Experimental results

As measured, Ca2Fe10O17 (hexagonal) is found to have a unit cell of a = 6.01 Å, c = 22.4 Å.

As measured, Pb2P2S6 (monoclinic) is found to have a unit cell of a = 6.62 Å.

As measured, NiSb2O6 (P42/mnm, trirutile) is found to have a unit cell of a = 4.63 Å, c = 9.18 Å.

As measured, Pb2(CO3)(S2O3) (fassinaite) is found to have a unit cell of a = 16.32 Å, b = 8.762 Å, c = 4.581 Å.

As measured, Fe0.74In2.16S4 (Fd-3m, spinel) is found to have a unit cell of a = 10.69 Å.

As measured, Pu (α, 298 K) is found to have a unit cell of a = 6.183 Å, b = 4.822 Å, c = 10.963 Å.

As measured, CsCaLaNb2TiO10 (P4/mmm) is found to have a unit cell of a = 3.869 Å, c = 15.235 Å.

As measured, AlB12 (β, orthorhombic, 300 K) is found to have a unit cell of b = 12.631 Å, c = 10.161 Å.

TaAl3 (I4/mmm, D0_22 type, larger face-centred cell) was studied experimentally, and its unit cell equals a = 5.433 Å.

As measured, CrBr3 (R-3, BiI3 type, rhombohedral, hexagonal axes) is found to have a unit cell of a = 6.26 Å, c = 18.2 Å.

As measured, Cr2Ca3(SiO4)3 (Ia-3d, uvarovite) is found to have a unit cell of a = 11.97 Å.

Fe0.95O (Fm-3m, polycrystal, wüstite, composition inferred from cell parameter) was studied experimentally, and its unit cell equals a = 4.308 Å.

LiHg (Pm-3m, CsCl type) was studied experimentally, and its unit cell equals a = 3.315 Å.

As measured, PrMg3 (cubic) is found to have a unit cell of a = 7.388 Å.

As measured, Os (P63/mmc, hcp, 300 K) is found to have a unit cell of a = 2.734 Å, c = 4.317 Å.

NH4H2AsO4 (tetragonal, paraelectric, 298 K) was studied experimentally, and its unit cell equals a = 7.694 Å, c = 7.72 Å.

As measured, TiCu (δ, L2a) is found to have a unit cell of a = 4.44 Å, c = 2.86 Å.

Li0.5Al2.5O4 (spinel, 1:3 Li-Al octahedral order) was studied experimentally, and its unit cell equals a = 7.901 Å.

AgN(CN)2 (orthorhombic) was studied experimentally, and its unit cell equals a = 16.133 Å, b = 3.612 Å, c = 5.983 Å.

La(Co0.67Sb0.33)O3 (orthorhombic perovskite) was studied experimentally, and its unit cell equals a = 5.57 Å, b = 5.57 Å, c = 7.87 Å.

As measured, CeOF (R-3m, rhombohedral, hexagonal axes) is found to have a unit cell of c = 20.05 Å.

As measured, Cu2TiSn (Pm-3m, CsCl type) is found to have a unit cell of a = 2.956 Å.

As measured, CuGa0.75In0.25S0.5Se1.5 (F-43m, film, sphalerite, cubic sphalerite subcell, spray pyrolysis) is found to have a unit cell of a = 5.7 Å.

As measured, Ni2SiO4 (olivine) is found to have a unit cell of a = 4.727 Å, b = 10.121 Å, c = 5.915 Å.

As measured, ZrSiS (tetragonal) is found to have a unit cell of a = 3.55 Å.

DyAsO4 (I41/amd, zircon) was studied experimentally, and its unit cell equals a = 7.073 Å, c = 6.313 Å.

BeAlSiO4(OH) (euclase) was studied experimentally, and its unit cell equals a = 4.76 Å, b = 14.27 Å, c = 4.63 Å.

Pb0.975K0.025Te0.70Se0.25S0.05 was studied experimentally, and its unit cell equals a = 6.356 Å.

TaO (Fm-3m, rock-salt) was studied experimentally, and its unit cell equals a = 4.43 Å.

As measured, TmFe0.75Mo0.25O3 (orthorhombic) is found to have a unit cell of a = 5.265 Å, b = 5.579 Å, c = 7.583 Å.

OsGe2 (monoclinic, OsGe2 type) was studied experimentally, and its unit cell equals a = 8.995 Å, b = 3.094 Å, c = 7.685 Å.

As measured, Fe(NH3)6(ClO4)2 (Fm-3m, K2PtCl6 type) is found to have a unit cell of a = 11.52 Å.